Laboratory data

| compound | optical gap [eV], lab-measured |
|---|---|
| Ba2OTe (approximate value) | 3.0 |
| ZnO (film, about 1.1 nm thick, printed from liquid Zn) | 3.5 |
| CdTe (F-43m, film, zincblende, Te/Cd/Te trilayer annealed at 673 K, traces of Cd and Te, optical absorption) | 1.47 |
| CdS (film, direct, co-sputtered, optical absorption) | 2.4 |